Researchers measured UPt3 and found that its Curie-Weiss temperature is -200 K.
Researchers measured NpN and found that its Curie-Weiss temperature is 82 K.
Researchers measured YMnSi (P4/nmm, PbFCl type) and found that its Curie-Weiss temperature is 290 K.
When NpOs2 (Fd-3m, cubic Laves phase (MgCu2 type)) is measured, the Curie-Weiss temperature is 7 K.
Researchers measured NiVO3 (ilmenite type, triclinic) and found that its Curie-Weiss temperature is -129.5 K.
Researchers measured ErBa2Cu3O6.16 (tetragonal, vacuum annealed, oxygen-deficient) and found that its Curie-Weiss temperature is -16 K.
When Gd (Curie-Weiss fit to high-temperature susceptibility) is measured, the Curie-Weiss temperature is 310 K.
When CrBr2(H2O)6 (96 to 324.8 K) is measured, the Curie-Weiss temperature is 0 K.
Researchers measured CeCu2Si2 (high-temperature Curie-Weiss fit) and found that its Curie-Weiss temperature is -140 K.
Researchers measured GdAu (Pm-3m, CsCl) and found that its Curie-Weiss temperature is 29 K.
When V4O7 (metallic phase above 250 K) is measured, the Curie-Weiss temperature is -21 K.
Researchers measured Fe0.748Al0.252 (Curie-Weiss fit between 1350 and 1500 K) and found that its Curie-Weiss temperature is 976 K.
When PrMn4Al8 (I4/mmm, ThMn12 type) is measured, the Curie-Weiss temperature is -1 K.
Researchers measured Sr(Cu0.98Zn0.02)2O3 (approximate, Curie-Weiss fit 15-30 K) and found that its Curie-Weiss temperature is -2 K.
When UN is measured, the Curie-Weiss temperature is -310 K.
When ErAl3 (Pm-3m, β) is measured, the Curie-Weiss temperature is -16 K.